Experiment gives Gd0.45Lu0.55 (extrapolated to 1 bar from high-pressure data) a Néel temperature of 147 K.

Experiments find that Sr9La5Cu24O41 has a Néel temperature of 12 K.

Experiments find that Tb has a Néel temperature of 229 K.

Experiment gives La2CuO4 (La2CuO4-delta, oxygen-deficient, delta not stated; strongly composition dependent) a Néel temperature of 200 K.